Measured properties

As measured, LiGaSiS4 (monoclinic) is found to have a unit cell of a = 6.8 Å, b = 60.067 Å, c = 6.795 Å.
As measured, LaNi5H6 (CaCu5 type) is found to have a unit cell of a = 5.426 Å, c = 4.269 Å.
As measured, CuLaPbS3 (orthorhombic) is found to have a unit cell of a = 8.091 Å, b = 4.093 Å, c = 15.996 Å.
As measured, Ra(NO3)2 (Pa-3) is found to have a unit cell of a = 8.284 Å.
NaTl (Fd-3m, NaTl type, measured at 300 K, corrected to 10 K for thermal expansion, 10 K) was studied experimentally, and its unit cell equals a = 7.42 Å.
Pd14Ag2Te9 (I4/m, powder, lukkulaisvaaraite) was studied experimentally, and its unit cell equals a = 8.96 Å, c = 11.822 Å.
VBe2 (hexagonal) was studied experimentally, and its unit cell equals a = 4.399 Å, c = 7.145 Å.
WAl12 (cubic) was studied experimentally, and its unit cell equals a = 7.58 Å.
As measured, Ne (Fm-3m, fcc) is found to have a unit cell of a = 4.42 Å.
As measured, Cu2SnS3 (I-42m, tetragonal) is found to have a unit cell of a = 5.413 Å, c = 10.824 Å.
As measured, PdH0.015 (α, 1.5 at.% H in solid solution) is found to have a unit cell of a = 3.894 Å.
CePt0.25Ga3.75 (I4/mmm, BaAl4 type) was studied experimentally, and its unit cell equals a = 4.348 Å, c = 10.138 Å.
NbO (primitive cubic, vacancy-ordered) was studied experimentally, and its unit cell equals a = 4.21 Å.
Sr10Al6O19 (monoclinic) was studied experimentally, and its unit cell equals b = 7.846 Å, c = 15.748 Å.
Ag0.52Pd0.48 (film, evaporated film annealed at 673 K, composition from X-ray fluorescence) was studied experimentally, and its unit cell equals a = 3.975 Å.
As measured, Na3(H2O)Si3Al3O12 (JBW nepheline hydrate) is found to have a unit cell of a = 7.503 Å, b = 8.233 Å, c = 5.23 Å.
P (black phosphorus, orthorhombic) was studied experimentally, and its unit cell equals a = 3.31 Å, b = 10.48 Å, c = 4.37 Å.
Ca2La8(SiO4)6O2 (P63/m, apatite) was studied experimentally, and its unit cell equals a = 9.63 Å, c = 7.12 Å.
Lu3S4 (orthorhombic, vacancy-ordered NaCl type) was studied experimentally, and its unit cell equals a = 10.747 Å, b = 22.813 Å, c = 7.602 Å.
As measured, Ti0.75Al0.125Ga0.125 (α (hcp), annealed at 1270 C for 3 h) is found to have a unit cell of c = 4.64 Å.
Sr0.7La0.3Fe2As2 (I4/mmm, film, ThCr2Si2 type, metastable) was studied experimentally, and its unit cell equals a = 3.95 Å, c = 12.1 Å.
Zn72Mg9Gd19 ((Zn,Mg)4RE type, hexagonal) was studied experimentally, and its unit cell equals a = 14.3 Å, c = 14.1 Å.
TiTe2 (P-3m1) was studied experimentally, and its unit cell equals c = 6.516 Å.
FeS2 (marcasite) was studied experimentally, and its unit cell equals a = 4.44 Å, b = 5.41 Å, c = 3.38 Å.
Bi2Sr2Ca2Cu3O10 (pseudotetragonal, ideal composition, superstructure cell) was studied experimentally, and its unit cell equals a = 5.4 Å, b = 27 Å, c = 36.8 Å.
Er2Mg3Zn3 (cubic) was studied experimentally, and its unit cell equals a = 6.769 Å.
KCa2Nb3O10 (powder, orthorhombic layered perovskite) was studied experimentally, and its unit cell equals a = 3.872 Å, b = 3.852 Å, c = 29.495 Å.
Zn2(MoO4)SeO3 (monoclinic) was studied experimentally, and its unit cell equals a = 5.181 Å, b = 8.324 Å, c = 7.154 Å.
MgCu2 (Fd-3m, C15) was studied experimentally, and its unit cell equals a = 7.08 Å.
As measured, DyCrO4 (I41/amd, powder, zircon type) is found to have a unit cell of a = 7.136 Å, c = 6.267 Å.
As measured, Rh (α) is found to have a unit cell of a = 3.804 Å.
La2TiCuO6 (double perovskite) was studied experimentally, and its unit cell equals a = 7.872 Å.